Laboratory data

- PbMg0.24Nb0.48Ti0.28O3 (PMN-28%PT, orthorhombic-type constants): piezoelectric coefficient d15 (experimental) 2070 pC/N
- BaTiO3 (P4mm, tetragonal): piezoelectric coefficient d15 (experimental) 590 pC/N